{"formula": "SiO2 (quartz)", "source": "experimental", "piezoelectric coefficient e11 [C/m²]": 0.164}